composition, source, band gap [eV]
"AlAs (F-43m, zinc blende, indirect, 2 K)", lab-measured, 2.2
"CuI (F-43m, zincblende, exciton absorption series, 4 K)", lab-measured, 3.1
"TiO2 (anatase, approximate)", lab-measured, 3.2
Bi2Te1.6S1.4, lab-measured, 0.2